Experiments find that V2O3 (R-3c, at 546 nm, karelianite, corundum type, natural mineral with about 4% Fe2O3) has a reflectance of 16.9 %.

Experiment gives Pb14As6S23 (P21/m, at 400 nm, jordanite, R1, lower polarised reflectance) a reflectance of 43.2 %.

Experiment gives Au (at 200 nm, 298 K) a reflectance of 21 %.

Experiments find that Cu5AgPbS4 (at 580 nm, furutobeite, R1 polarisation) has a reflectance of 34.8 %.

Experiments find that Bi2S3 (at 1000 nm, bismuthinite, natural mineral, unpolarised, mean of many measurements) has a reflectance of 35.6 %.

Experiments find that TiO2 (I41/amd, anatase, rounded value) has a reflectance of 20 %.

Experiment gives CuS (P63/mmc, at 546 nm, covellite, in the basal plane) a reflectance of 7.2 %.

Experiments find that W (at 269.5 nm) has a reflectance of 45.5 %.

Experiments find that FeS2 (Pa-3, at 589.3 nm, pyrite, specimen a) has a reflectance of 55 %.

Experiment gives W (at 589 nm, largest of several measurements, 300 K) a reflectance of 51 %.

Experiments find that SiC ((0001) face, at 400 nm, in air, basal plate) has a reflectance of 21.8 %.

Experiments find that MgF2 (at 2000 nm, polished surface) has a reflectance of 3 %.